formula	hole mass (lab-measured) [m_e]
Si (Fd-3m, diamond, angular average, light holes)	0.15
Pb0.94Mn0.06Se (Fm-3m, 1.9e+19 carriers per cm³, NaCl type, conductivity effective mass, p-type, approximate, 77 K)	0.15
GaAs (F-43m, zincblende, split-off)	0.17
GaAs (density-of-states, 300 K)	0.53
ZnSnSb2 (valence band B)	0.25
CdSe (P63mc, wurtzite, valence band v2, in the basal plane)	0.9
GaN (P63mc, wurtzite, C valence band, along c)	0.299
CdS (hexagonal, A valence band, along c, 1.6 K)	5